Values from experiment

composition & method & Debye temperature [K] \\
\hline
W (Bloch-Grüneisen fit to resistivity, resistivity) & experiment & 333 \\